composition	unit cell (lab-measured)
NaAlSiO4 (high carnegieite, high-temperature cubic form)	a = 7.3 Å
La0.7Ba0.3MnO3 (ceramic, pseudocubic cell, ablation target)	a = 3.9 Å
Sr (Im-3m, γ, bcc, high-temperature phase, stable above 878 K)	a = 4.87 Å
CuSbS2 (wolfsbergite)	a = 6.02 Å, b = 3.792 Å, c = 14.485 Å
CaAl2Si6O16(H2O)4 (yugawaralite, natural mineral, Pa setting)	a = 10.034 Å, b = 13.997 Å, c = 6.725 Å
CuB2O4CuCl2(H2O)4	a = 6.14 Å, c = 5.55 Å
SiC (α, 298 K)	a = 3.08 Å, c = 15.1 Å
La0.85Ce0.15Fe12B6 (R-3m, SrNi12B6 type, 298 K)	a = 9.629 Å, c = 7.607 Å
Sm0.04Ta0.12W0.88O3 (orthorhombic perovskite)	a = 5.304 Å, b = 5.37 Å, c = 3.774 Å
CaPO3F(H2O)2	a = 8.65 Å, b = 6.461 Å, c = 5.735 Å
YMo2Al4 (I4/mmm, YbMo2Al4 type)	a = 6.748 Å, c = 5.331 Å
IrAl (Pm-3m, B2)	a = 2.977 Å
Ba2Fe14O22 (R-3m, Y-type)	c = 43.588 Å
Si (Si-IX (tetragonal), metastable, after very fast decompression)	a = 7.482 Å, c = 3.856 Å
EuSe	a = 6.2 Å
Fe2LuH3 (Fd-3m)	a = 7.691 Å